Measured properties

compound, source, unit cell
"Zr (Im-3m, β (bcc), phase stable above 852 °C)", experimental, a = 3.61 Å
"Ti2ZrHf0.5VNb0.5Al0.25 (Im-3m, polycrystal, bcc, as-cast, arc-melted)", experimental, a = 3.325 Å
"Y(Co0.84Mo0.16)12 (I4/mmm, ThMn12 type)", experimental, "a = 8.421 Å, c = 4.72 Å"
"NaCeS2 (Fm-3m, NaCl type, cations statistically distributed)", experimental, a = 5.832 Å
TiB2 (ceramic), experimental, "a = 3.036 Å, c = 3.238 Å"
Nb4AlC3 (MAX phase), experimental, "a = 3.12 Å, c = 24.12 Å"
"Ni12P5 (I4/m, Ni12P5 type, LT, annealed at 700 °C, in Ni-P-Sn multiphase sample)", experimental, "a = 8.649 Å, c = 5.072 Å"
YBa2Cu3O6.92 (orthorhombic), experimental, c = 11.68 Å
"Ti2Li(PO4)3 (R-3c, rhombohedral)", experimental, "a = 8.53 Å, c = 20.88 Å"
"Au0.75Cd0.20Zn0.05 (powder, α1, faulted L1_2-type)", experimental, "a = 4.093 Å, c = 4.122 Å"
SnBi2Te4 (trigonal), experimental, a = 4.404 Å
"TmMnO3 (P63cm, hexagonal, LuMnO3 type, cooled from 1100 °C, 298 K)", experimental, "a = 6.062 Å, c = 11.4 Å"